NGO (NdGaO₃)
Band gap: 3.8 eV

Al0.2Ga0.8Sb
Band gap: 0.94 eV